Values from experiment

composition, source, thermal conductivity [W/(m K)]
"SiO2 (amorphous, fused silica)", measured, 1.45
Pd (fcc), measured, 72
"MgAl2O4 (polycrystal, spinel, 298 K)", measured, 9.48
InSb (361 K), measured, 11
MgCl2(H2O)6, measured, 0.694
"Sr0.985La0.015TiO3 (lattice part, La-doped n-type, 298 K)", measured, 12
"Si (Fd-3m, diamond cubic, 700 K)", measured, 52
V (293 K), measured, 34.9
Zr (hexagonal), measured, 23
"Nb (Im-3m, bcc, 300 K)", measured, 59
"C (graphite, pyrolytic, in the basal plane, 500 K)", measured, 1130
"SiO2 (amorphous, quartz glass, 273 K)", measured, 1.389
NaCl (300 K), measured, 6.5
"Mo (Im-3m, bcc, 773 K)", measured, 122
"CaCO3 (R-3c, calcite, in the basal plane, 303 K)", measured, 3.51
"C (Fd-3m, diamond, type IIa natural diamond, 298 K)", measured, 2000
"PbO (ceramic, bulk density 7.98 g/cm3, not fully dense, 366 K)", measured, 2.16
"NaCl (Fm-3m, polycrystal, halite, mineral aggregate, average over orientations, 298 K)", measured, 6.1
"K2Al4(Al2Si6O20)(OH)4 (muscovite, natural mica, perpendicular to cleavage, along c)", measured, 0.6694
"Bi (smoothed by polynomial fit in temperature, 545 K)", measured, 6.586
Ag0.6Pd0.4 (293 K), measured, 46
"MgO (ceramic, 298 K)", measured, 48
"C (Fd-3m, film, diamond, 300 um thick, hot filament CVD)", measured, 1600
"InAs (n-type, 2e16 cm-3 at 77 K, 80 K)", measured, 170
"NbC (ceramic, hot-pressed or sintered, 298 K)", measured, 14.2
"HfCoSb (F-43m, half-Heusler, 298 K)", measured, 12
Be (at STP), measured, 218
"Zn (highest-purity specimen, 600 K)", measured, 110
"NaCl (polycrystal, rock salt, natural rock salt pressed at 8000 atm, 83 K)", measured, 18
"AlN (ceramic, electronic substrate material, typical value)", measured, 150
Fe (673 K), measured, 48.5
"FeSi2 (Cmce, polycrystal, β, Cr-doped, p-type, bulk or thin film, 298 K)", measured, 12